Reported measurements

According to lab measurements, Ta (extrapolated to 0 K, 0 K) has a density of 16.696 g/cm³.

According to lab measurements, Th2N3 has a density of 10.51 g/cm³.

According to lab measurements, Na2CO3 (printed as specific gravity) has a density of 2.53 g/cm³.

In the laboratory, Ca2Fe3O2(AsO4)3(H2O)2 (kolfanite, X-ray density from cell) shows a density of 3.75 g/cm³.